Values from experiment

SiO2 (amorphous, for H2, 473 to 773 K) | lab-measured | activation energy of diffusion 0.43798 eV
Ta (bcc, above -20 C, small H concentration, for H) | lab-measured | activation energy of diffusion 0.14 eV
Ge (for Zn) | lab-measured | activation energy of diffusion 2.5 eV
Cu (bulk path, from electromigration drift, for Cu) | lab-measured | activation energy of diffusion 2.1 eV
Cr2O3 (approximate, lattice diffusion at oxygen activity 1e-5, combined data sets, for Cr, 1373 to 1843 K) | lab-measured | activation energy of diffusion 5.5 eV
LiTaO3 (effective, proton exchange in pyrophosphoric acid, for H, along c) | lab-measured | activation energy of diffusion 0.82 eV
BeO (for O, 1573 to 1973 K) | lab-measured | activation energy of diffusion 2.9705 eV
InSb (for Zn, 628 to 728 K) | lab-measured | activation energy of diffusion 1.5 eV
Pu (for Al, 623 to 790 K) | lab-measured | activation energy of diffusion 1.1058 eV
GaAs (fast component, bulk region, for Ag, 773 to 1433 K) | lab-measured | activation energy of diffusion 0.8 eV
GaSb (for Li, 550 to 930 K) | lab-measured | activation energy of diffusion 0.7 eV
Fe (α (bcc), self-diffusion, for Fe) | lab-measured | activation energy of diffusion 2.95 eV
TlCl (for Tl, 563 to 663 K) | lab-measured | activation energy of diffusion 1.1 eV
Fe (Im-3m, bcc, for C) | lab-measured | activation energy of diffusion 0.88463 eV
Mo (for Ta, 2098 to 2449 K) | lab-measured | activation energy of diffusion 4.9 eV
V (dilute limit, for H) | lab-measured | activation energy of diffusion 0.045 eV
RbAg4I5 (for Ag) | lab-measured | activation energy of diffusion 0.084 eV
Nb (Im-3m, bcc, for Nb) | lab-measured | activation energy of diffusion 3.62 eV
Si (interstitial diffusion, for Au) | lab-measured | activation energy of diffusion 0.39 eV
MgO (for O) | lab-measured | activation energy of diffusion 2.42 eV
Cd (P63/mmc, hcp, for Cd) | lab-measured | activation energy of diffusion 0.83 eV
SiO2 (amorphous, for P) | lab-measured | activation energy of diffusion 2.3 eV
SiO2 (for B) | lab-measured | activation energy of diffusion 3.39 eV
Si (transient enhanced diffusion in SPE-grown supersaturated alloy, not equilibrium diffusion, for Bi) | lab-measured | activation energy of diffusion 2 eV